Laboratory data

Task: give the experimental result for Nb (Snoek relaxation activation energy, 0.018% N, for N).
Answer: interstitial migration energy 146 kJ/mol